Reported measurements

compound, source, band gap [eV]
"InAs (F-43m, zincblende, 0 K)", measured, 0.41
"SiC (3C, indirect; same value listed for 0 K and room temperature)", measured, 2.3